Experimental results

- ZnO (P63mc, wurtzite, along c): static permittivity (measured) 8.91
- TiO2 (Pbca, brookite, at MHz frequencies, 298 K): static permittivity (measured) 78
- SiO2 (amorphous, fused quartz, at 1 MHz): static permittivity (measured) 3.83
- AgGaS2 (tetragonal (-42m), clamped, along a): static permittivity (measured) 10
- MgF2 (film, evaporated): static permittivity (measured) 5.5
- ZnO (P63mc, wurtzite, along c): static permittivity (measured) 11
- Al2O3 (R-3c, corundum, in the basal plane, 970 K): static permittivity (measured) 10.26
- CdS (P63mc, wurtzite, constant stress, in the basal plane): static permittivity (measured) 9.35
- KH2AsO4 (unclamped, along a): static permittivity (measured) 54
- NaF (low temperature): static permittivity (measured) 4.73
- Li(N2H5)SO4 (along c, 298 K): static permittivity (measured) 14
- BaTiO3 (tetragonal, 4mm, along c): static permittivity (measured) 135
- LiNbO3 (unclamped, in the basal plane, 298 K): static permittivity (measured) 80
- BaTi4O9 (ceramic, approximate, microwave frequency): static permittivity (measured) 40
- Pb0.45Ca0.55(Fe0.5Nb0.5)0.9Zr0.1O3 (ceramic, at microwave frequency): static permittivity (measured) 85
- Al2O3 (film, anodized, typical value, at 60 Hz): static permittivity (measured) 8.5